Experimental results

Al (99.99% pure, soft) by measurement -> Young's modulus 71 GPa
NaClO3 (cubic, along [100]) by measurement -> Young's modulus 40 GPa
Ti3Al (P63/mmc, DO_19, 298 K) by measurement -> Young's modulus 140 GPa
SiC (ceramic, dense ceramic) by measurement -> Young's modulus 410 GPa
Al2O3 (R-3c, sapphire, along 75 deg from c) by measurement -> Young's modulus 386 GPa
HfC (293 K) by measurement -> Young's modulus 393 GPa
TaBe12 (ceramic, 1783 K) by measurement -> Young's modulus 69 GPa
Cu (along [100]) by measurement -> Young's modulus 65 GPa
Fe by measurement -> Young's modulus 203 GPa
Fe3C (cementite, sample contained some Mn, along [100]) by measurement -> Young's modulus 262 GPa
Si (polycrystal, polysilicon film) by measurement -> Young's modulus 150 GPa
Ag by measurement -> Young's modulus 78 GPa
CdSe by measurement -> Young's modulus 50 GPa
C (P63/mmc, graphite, along a) by measurement -> Young's modulus 1020 GPa
Al2O3 (ceramic, density 3.8 g/cm3, 298 K) by measurement -> Young's modulus 343 GPa
Si (film, polycrystalline silicon, approximate) by measurement -> Young's modulus 160 GPa